Experimental results

As measured, CuInSe2 is found to have a band gap of 1.04 eV.
As measured, ZnSe (zincblende, direct, 300 K) is found to have a band gap of 2.7 eV.
GaTe (298 K) was studied experimentally, and its band gap equals 1.66 eV.
Ca2Nb2O7 ((110) layered perovskite) was studied experimentally, and its band gap equals 4.3 eV.
In2Se3 (α) was studied experimentally, and its band gap equals 1.2 eV.
Ga0.5In0.5P (300 K) was studied experimentally, and its band gap equals 1.9 eV.
Si (indirect, 77 K) was studied experimentally, and its band gap equals 1.16 eV.
Xe (solid, between occupied and unoccupied single-particle bands) was studied experimentally, and its band gap equals 9.3 eV.